Measured properties

| formula | magnetic order, experimental |
|---|---|
| NaFeAs (spin density wave, orthorhombic phase) | antiferromagnetic |
| Pr0.7Ca0.3MnO3 (canted, zero-field cooled; ferromagnetic above about 3.5 T, 5 K) | antiferromagnetic |
| (Pd0.75Ag0.25)0.99Fe0.01 | ferromagnetic |
| Ba0.84K0.16Fe2As2 (coexists with superconductivity at 4.2 K) | antiferromagnetic |
| Rb2CrCl4 (K2NiF4 type) | ferromagnetic |
| Co2PO4F | antiferromagnetic |
| PrOFeAs (Fe sublattice, spin-density wave) | antiferromagnetic |
| YbRh2Si2 (weak order) | antiferromagnetic |
| NpRu2Si2 (incommensurate, modulated) | antiferromagnetic |
| FeOOH (goethite (α), often carries small defect moment) | antiferromagnetic |
| Gd2PdSi3 (P6/mmm, AlB2-derived hexagonal, low temperature, low field) | antiferromagnetic |
| YBa2Cu3O6 (P4/mmm, tetragonal) | antiferromagnetic |
| CuF2 (canted spins, weak ferromagnetism) | antiferromagnetic |
| FeOOH (akaganeite) | antiferromagnetic |
| Ho0.8Y0.2Ni2B2C | antiferromagnetic |
| Fe0.5Cu0.5Cr2S4 (F-43m, powder, cation-ordered spinel, 298 K) | ferrimagnetic |
| La2CoMnO6 (double perovskite, B-site ordered) | ferromagnetic |
| La1.2Sr1.5Ca0.3Mn1.99Cu0.01O7 (I4/mmm, ceramic, Sr3Ti2O7 type) | ferromagnetic |
| Sr2VO4 (polycrystal, layered perovskite, weak ferromagnetic contribution below 45 K) | antiferromagnetic |
| MnNi3 (atomically ordered state) | ferromagnetic |
| EuNbO3 (cubic perovskite) | ferromagnetic |
| Fe2CrAl (polycrystal, B2) | ferromagnetic |
| Fe7S8 (natural samples, ordered iron vacancies) | ferrimagnetic |
| CaMnO3 (perovskite, G-type) | antiferromagnetic |